Laboratory data

[lab-measured] KBr (static (DC) field): breakdown field = 0.69 MV/cm
[lab-measured] SiC (F-43m, 3C, 298 K): breakdown field = 0.8 MV/cm
[lab-measured] Si3N4 (amorphous, film, 298 K): breakdown field = 10 MV/cm
[lab-measured] Al2O3 (sapphire): breakdown field = 0.48 MV/cm
[lab-measured] Al2O3 (typical commercial dielectric, 293 K): breakdown field = 0.06 MV/cm
[lab-measured] SiO2 (amorphous, fused silica, average value, depends on specimen thickness and field duration): breakdown field = 0.098425 MV/cm
[lab-measured] NaBr (static (DC) field): breakdown field = 0.83 MV/cm
[lab-measured] Si3N4 (amorphous, film, LPCVD at 700-800 C, contains 4-8 at% H): breakdown field = 10 MV/cm
[lab-measured] SiO2 (amorphous, film, LPCVD from TEOS + O2 at 700 C, contains OH): breakdown field = 10 MV/cm
[lab-measured] TiO2 (ceramic, sintered, density 4.0 g/cm3): breakdown field = 0.04 MV/cm
[lab-measured] TiO2 (film): breakdown field = 1 MV/cm
[lab-measured] BeO (ceramic, sintered, bulk density 2.8 g/cm3): breakdown field = 0.15 MV/cm
[lab-measured] SiC (4H, highest reported critical field): breakdown field = 2.5 MV/cm
[lab-measured] Si3N4 (amorphous, film, approximate, plasma-deposited): breakdown field = 5 MV/cm
[lab-measured] SiC (P63mc, 4H, approximate, doping 1e16 cm-3, 298 K): breakdown field = 3 MV/cm
[lab-measured] Ge (Fd-3m, diamond, 300 K): breakdown field = 0.1 MV/cm